formula, source, refractive index
"LiNbO3 (R3c, at 4000 nm, 0.5 wt% MgO added, along c, 298 K)", lab-measured, 2.1
"NaMgCl3 (at 589 nm, middle principal value)", lab-measured, 1.6
"Sc2Ge2O7 (at 589 nm, least principal value)", lab-measured, 1.8